Experimental results

composition	defect level below the conduction band (experimental) [eV]
Si (acceptor, defect configuration uncertain, for Au)	0.54
HfO2 (film, electron trap, charged vacancy, ultrathin film in Pt/HfO2/TiN, for O vacancy)	0.7
GaP (isoelectronic trap, for Zn-O nearest-neighbour pair)	0.3
Si (enthalpy from electron thermal emission, for Au)	0.555
SiC (4H, (-/2-) transition, hexagonal site, electron-irradiated n-type, approximate optical threshold, for C vacancy)	1.1
TiO2 (donor, doubly ionised vacancy, for O vacancy)	1.18
Si (labelled D (electron trap), implanted impurity, for Cu)	0.28
CdTe (donor, +/2+ transition, Te on Cd site, for Te antisite)	0.2
Si (acceptor, negative-U, for oxygen-hydrogen (OH) complex)	0.68
Si (donor (0/+), for Mn-B pair)	0.55
ZnO (donor, for Zn interstitial)	0.1
SiC (6H, shallow donor, on-center N, approximate, for N)	0.1
Si (light-induced recombination centre, for boron-oxygen complex)	0.41
Si (shallow donor, ground state, for As)	0.053
GaAs (shallow donor, low concentration, for Te)	0.006
SiC (donor, for N)	0.085